As measured, Se is found to have a density of 4.73 g/cm³.

As measured, CdS (P63mc, wurtzite, 300 K) is found to have a density of 4.82 g/cm³.

As measured, V (approximate, 99.8% V) is found to have a density of 6.1 g/cm³.

As measured, S (alpha, 293 K) is found to have a density of 2.08 g/cm³.

As measured, SiO2 (powder, quartz, pycnometric (true) density, after 20 min milling without modifier) is found to have a density of 2.65 g/cm³.

AgI (iodyrite) was studied experimentally, and its density equals 5.7 g/cm³.

As measured, Tm2S3 (Ho2S3 type) is found to have a density of 6.27 g/cm³.

Pb(H2O)10Zn12(OH)20(H2O)(SO4)3 (haywoodite, calculated from X-ray cell) was studied experimentally, and its density equals 3.128 g/cm³.

Sn2.5Pb0.5Bi2Se6 (orthorhombic, calculated from X-ray cell) was studied experimentally, and its density equals 6.923 g/cm³.

As measured, SiO2 (amorphous, vitreous silica, SRM 739, 293 K) is found to have a density of 2.2 g/cm³.

As measured, Ni(BF4)2(H2O)6 (hexagonal) is found to have a density of 2.136 g/cm³.

Ca2Fe3O2(PO4)3(H2O)3 (Cc, mitridatite) was studied experimentally, and its density equals 3.24 g/cm³.

As measured, Ni2SiO4 (Pnma, olivine, 298 K) is found to have a density of 4.917 g/cm³.

Mn3Al2(SiO4)3 (spessartine) was studied experimentally, and its density equals 4.18 g/cm³.

Mg4Si6O15(OH)2(H2O)6 (sepiolite, printed as specific gravity) was studied experimentally, and its density equals 2 g/cm³.

SrSO4 (celestine) was studied experimentally, and its density equals 3.91 g/cm³.